Experimental results

formula & method & highest zone-centre phonon [cm⁻¹] \\
\hline
KCoF3 (Pm-3m, cubic perovskite, LO mode, B-F stretching) & experiment & 512 \\
ZnWO4 (P2/c, wolframite, highest Raman-active mode (Ag); infrared modes not listed) & experiment & 907 \\
GaSe (P-6m2, ε, A1' mode, 298 K) & experiment & 308 \\
ZrSiO4 (I41/amd, zircon, A2u LO mode, infrared-active, along c) & experiment & 1110 \\
TiS3 (Ag mode, 298 K) & experiment & 559 \\
KNiF3 (cubic perovskite, infrared-active stretching mode) & experiment & 446 \\
GaN (P63mc, wurtzite, E1(LO), 300 K) & experiment & 742 \\
NH4Cl (P-43m, δ (ordered CsCl type), F2 internal N-H stretching mode, temperature approximate, 180 K) & experiment & 3130 \\
KMgF3 (Pm-3m, cubic perovskite, highest of three infrared-active f1u modes) & experiment & 498 \\
Ti4AlN3 (highest Raman-active mode, E1g) & experiment & 596 \\
Na0.85K0.15TaO3 (LO4 mode, 10 K) & experiment & 864 \\
BaF2 (Fm-3m, fluorite, F1u LO mode) & experiment & 338 \\
ZnO (P63mc, wurtzite, E1(LO), Raman-active modes) & experiment & 583 \\
Bi (R-3m, rhombohedral) & experiment & 100 \\
SiC (6H, LO axial mode, unstressed) & experiment & 972 \\
CoFe2O4 (highest Raman-active mode, 298 K) & experiment & 696 \\
Ge (298 K) & experiment & 301 \\
TiO2 (P42/mnm, rutile, Eu LO) & experiment & 831 \\
AlN (E1 (LO), 298 K) & experiment & 916 \\
SiP2O7 (Pa-3, polycrystal, cubic, Ag mode) & experiment & 1230 \\
S (orthorhombic (rhombic), Raman-active Ag internal mode, 100 K) & experiment & 477 \\